Laboratory data

- MgS (Fm-3m, NaCl type): zone-centre TO phonon (lab-measured) 251 cm⁻¹
- Si (Fd-3m, diamond, 770 K): zone-centre TO phonon (lab-measured) 510 cm⁻¹
- InSb0.996Bi0.004 (film, InSb-like mode, approximate peak position, LPE layer, 298 K): zone-centre TO phonon (lab-measured) 180 cm⁻¹
- SrF2 (Fm-3m, fluorite, 298 K): zone-centre TO phonon (lab-measured) 223 cm⁻¹
- InP: zone-centre TO phonon (lab-measured) 303.7 cm⁻¹
- GaN (E1): zone-centre TO phonon (lab-measured) 560 cm⁻¹
- MnO: zone-centre TO phonon (lab-measured) 270 cm⁻¹
- ZnS (zincblende): zone-centre TO phonon (lab-measured) 279 cm⁻¹
- NiO (298 K): zone-centre TO phonon (lab-measured) 387 cm⁻¹
- AgBr (low temperature): zone-centre TO phonon (lab-measured) 91.5 cm⁻¹
- LiI (Fm-3m, film, NaCl structure, 200 K): zone-centre TO phonon (lab-measured) 146 cm⁻¹
- Sr0.65Ba0.35F2 (Fm-3m, fluorite): zone-centre TO phonon (lab-measured) 208 cm⁻¹
- ZnO (P63mc, wurtzite, E1, bulk sample): zone-centre TO phonon (lab-measured) 407 cm⁻¹
- CsF: zone-centre TO phonon (lab-measured) 127 cm⁻¹
- ZnTe (ZnS structure): zone-centre TO phonon (lab-measured) 177 cm⁻¹
- Al0.24Ga0.76N (film, E1, GaN-like, in the basal plane): zone-centre TO phonon (lab-measured) 575.8 cm⁻¹
- KF (Fm-3m, film, NaCl structure, 90 K): zone-centre TO phonon (lab-measured) 200.5 cm⁻¹
- KCl (300 K): zone-centre TO phonon (lab-measured) 143 cm⁻¹
- ZnO (P63mc, wurtzite, A1, along c, 298 K): zone-centre TO phonon (lab-measured) 378 cm⁻¹
- InSb (F-43m, zincblende, 300 K): zone-centre TO phonon (lab-measured) 179.7 cm⁻¹
- CdTe (chemically polished, 293 K): zone-centre TO phonon (lab-measured) 140.5 cm⁻¹
- BeO (infrared Lorentz oscillator parameter): zone-centre TO phonon (lab-measured) 702 cm⁻¹
- InN (P63mc, film, wurtzite, E1, strain-free value): zone-centre TO phonon (lab-measured) 477.9 cm⁻¹
- AlAs: zone-centre TO phonon (lab-measured) 363 cm⁻¹
- ZnS0.33Se0.67 (S-like (ZnS-like) mode of two-mode mixed crystal): zone-centre TO phonon (lab-measured) 287 cm⁻¹
- RbF (Fm-3m, film, NaCl structure, 200 K): zone-centre TO phonon (lab-measured) 160 cm⁻¹
- CsBr (Pm-3m, film, CsCl structure, 200 K): zone-centre TO phonon (lab-measured) 76.5 cm⁻¹
- InN (P63mc, film, 7.5e+18 carriers per cm³, wurtzite, E1, n-type, in the basal plane): zone-centre TO phonon (lab-measured) 477.1 cm⁻¹
- CuI (40 K): zone-centre TO phonon (lab-measured) 133 cm⁻¹
- C (film, diamond, boron-doped CVD film, grown with 1% methane): zone-centre TO phonon (lab-measured) 1331.2 cm⁻¹
- AlSb (zincblende): zone-centre TO phonon (lab-measured) 319 cm⁻¹
- SiC (F-43m, film, 3C, strained epilayer on Si, about 0.92 GPa residual stress): zone-centre TO phonon (lab-measured) 792.9 cm⁻¹